Measured properties

Experiments find that FeP4 (C2221, orthorhombic high-pressure, average of the six M-P bonds, for Fe-P) has a bond length of 2.249 Å. Experiments find that CuEuO2 (R-3m, delafossite, for Cu-O) has a bond length of 1.895 Å. Experiments find that BeS (F-43m, zincblende, for Be-S) has a bond length of 2.1 Å. Experiment gives Ba8Pt4Tm3O17.5 (Pm-3m, shortest Ba-O, for Ba-O) a bond length of 2.85 Å. Experiments find that LiFePO4 (Pnma, olivine, shortest of three distinct Li-O distances, for Li-O) has a bond length of 2.087 Å. Experiment gives YAl3 (R-3m, powder, BaPb3 type, for Al-Al) a bond length of 2.73 Å. Experiment gives P (white, within the molecule, for P-P) a bond length of 2.21 Å. Experiments find that Na3(CrMo6O24H6)(H2O)8 (P-1, shortest of three Cr-O distances, for Cr-O) has a bond length of 1.968 Å. Experiment gives Na2CuF4 (shortest bonds of distorted octahedron, for Cu-F) a bond length of 1.91 Å. Experiments find that Cs(SeCN)3 (C2/c, for Se-Se) has a bond length of 2.65 Å. Experiment gives Al2BeO4 (Pnma, olivine, mean, octahedral site A(2), for Al-O) a bond length of 1.94 Å. Experiments find that MnTiO3 (R-3, ilmenite, shorter of two Ti-O distances, for Ti-O) has a bond length of 1.86 Å.